Laboratory data

When La1.8Sr0.2CuO4 (ceramic, midpoint, slowly cooled from 900 C in O2) is measured, the superconducting temperature is 36.2 K.
When YbRh1.4Sn4.6 (phase I, simple cubic) is measured, the superconducting temperature is 8.6 K.
Researchers measured Ti0.4V0.5Zr0.1 and found that its superconducting temperature is 5.5 K.
When Ti0.5Zr0.5 (P63/mmc, α (equilibrium hcp), well annealed) is measured, the superconducting temperature is 1.23 K.